Measured properties

compound, source, thermal conductivity [W/(m K)]
"Mg2Al4Si5O18 (ceramic, cordierite, technical ceramic, typical grade, 300 to 600 K)", measured, 1.5
"Cu (commercial-purity copper, 293 K)", measured, 390
Mo (2200 K), measured, 88
CaF2, measured, 9.17
"U (β, 973 K)", measured, 40
Ni (standard conditions), measured, 88
"Zn (polycrystal, 80 K)", measured, 130
"Pb0.98Ga0.02Te (polycrystal, lattice part (including bipolar), electronic part subtracted, 298 K)", measured, 1.45
"Pt (Fm-3m, fcc, 298 K)", measured, 70.3
"BeO (ceramic, 99.5% BeO, Japanese grade, 373 K)", measured, 193
"BeO (unirradiated, density 2950-2980 kg/m3, 293 K)", measured, 230
"SiO2 (amorphous, 500 K)", measured, 1.65
AgBr (273 K), measured, 1.03
"I2 (orthorhombic, 297.6 K)", measured, 0.4581
"Al2O3 (ceramic, typical engineering ceramic)", measured, 20
Pb (from heat flux at 100 K/cm gradient), measured, 35